Experimental results

| composition | elastic constant C11 [GPa], experimental |
|---|---|
| Fe (adiabatic, 298 K) | 233.1 |
| MnO (manganosite, 298 K) | 223.5 |
| Ge (Fd-3m, diamond) | 128.7 |
| SiC (constants of hexagonal form) | 500 |
| LiCl (Fm-3m, B1, adiabatic, 298 K) | 49.27 |
| GaSb (F-43m, zincblende) | 88.34 |
| Bi12SiO20 (cubic (BSO)) | 129.8 |
| ZnS (F-43m, sphalerite) | 102.9 |
| Zn | 159 |
| Be | 289 |
| BeO (hexagonal) | 460.6 |
| SiC (cubic, 298 K) | 360 |
| (ZrO2)0.8(Y2O3)0.2 (cubic) | 373 |
| FeS2 (cubic) | 381.8 |
| GaP | 143.6 |
| MgCu2 (Fd-3m) | 125 |
| PbTe (cubic, 303.2 K) | 107.95 |
| TbB6 (200 K) | 506 |
| RbCl (90 K) | 42.98 |
| Si (798 K) | 158.7 |
| PbTe (cubic, 298 K) | 105.3 |
| GaN (P63mc, film, wurtzite, 298 K) | 365 |
| K (Im-3m, bcc, 298 K) | 3.7 |
| NaCl (Fm-3m, halite, 300 K) | 48.57 |
| Hf (P63/mmc, α, hcp, adiabatic, 298 K) | 181.1 |
| TlBr (300 K) | 37.34 |
| Mg (P63/mmc, hcp) | 59.5 |
| U (α, adiabatic, 298 K) | 214.7 |
| KCl | 43.9 |
| Na0.44Ca0.56Al1.56Si2.44O8 (plagioclase, twinned natural crystal, treated as monoclinic) | 98.9 |
| Bi (adiabatic, 301 K) | 63.5 |
| Mg1.84Fe0.16SiO4 (olivine) | 323.7 |